{"formula": "Cs (I41/amd, tetragonal (Cs IV), to Cs V, approximate)", "source": "measured", "transition pressure [kbar]": 110}
{"formula": "Ce (α', to body-centred tetragonal, onset, preliminary, 473 K)", "source": "measured", "transition pressure [kbar]": 100}
{"formula": "SnTe (to high-pressure phase)", "source": "measured", "transition pressure [kbar]": 14}
{"formula": "As (amorphous, to crystalline state, 298 K)", "source": "measured", "transition pressure [kbar]": 18}
{"formula": "ZnF2 (rutile, to distorted fluorite, cubic; approximate, 298 K)", "source": "measured", "transition pressure [kbar]": 70}
{"formula": "V2O3 (low-temperature antiferromagnetic insulating, to metallic corundum phase, low-temperature limit)", "source": "measured", "transition pressure [kbar]": 24}
{"formula": "Te (trigonal, to metallic phase, approximate)", "source": "measured", "transition pressure [kbar]": 40}
{"formula": "Yb4Bi3 (I-43d, anti-Th3P4, approximate, sluggish, to tentative defect NaCl type)", "source": "measured", "transition pressure [kbar]": 120}
{"formula": "CdTiO3 (R-3, ilmenite, to perovskite structure, 298 K)", "source": "measured", "transition pressure [kbar]": 40.4}
{"formula": "SmS (black, approximate, to golden yellow intermediate-valence phase, 298 K)", "source": "measured", "transition pressure [kbar]": 6}
{"formula": "K2Hg(CN)4 (II, to phase III, hausmannite-type tetragonally distorted spinel)", "source": "measured", "transition pressure [kbar]": 8.5}
{"formula": "H2O (ice II, to ice V, 249 K)", "source": "measured", "transition pressure [kbar]": 3.44}